As measured, CdAlInS4 (hexagonal) is found to have a band gap of 3.2 eV.
AlAs (minimum gap) was studied experimentally, and its band gap equals 2.1 eV.
As measured, CuInSe2 (I-42d, film, chalcopyrite, ion-beam sputtered film) is found to have a band gap of 1.0 eV.
As measured, LiMgBi (antifluorite type) is found to have a band gap of 0.4 eV.
As measured, CdS (hexagonal, direct, 300 K) is found to have a band gap of 2.5 eV.
InAs (magnetoabsorption, 4 K) was studied experimentally, and its band gap equals 0.4 eV.
As measured, Fe2O3 (R-3c, hematite, nominal bandgap) is found to have a band gap of 2.2 eV.
As measured, LiGaSiS4 (monoclinic) is found to have a band gap of 4.1 eV.
CdTe (F-43m, sphalerite, direct, 298 K) was studied experimentally, and its band gap equals 1.5 eV.
Si3N4 (amorphous, approximate, 298 K) was studied experimentally, and its band gap equals 5.0 eV.
As measured, RbI (10 K) is found to have a band gap of 6.3 eV.
As measured, FeSi2 (β, direct, optical absorption) is found to have a band gap of 0.9 eV.
As measured, PtAs2 (ceramic, thermal gap, approximate, resistivity vs temperature) is found to have a band gap of 0.5 eV.
ZnTe (direct, Γ15v-Γ1c transition) was studied experimentally, and its band gap equals 2.3 eV.
HfO2 (film, MOCVD grown) was studied experimentally, and its band gap equals 5.8 eV.
As measured, Cr2Ge2Te6 (indirect, approximate) is found to have a band gap of 0.6 eV.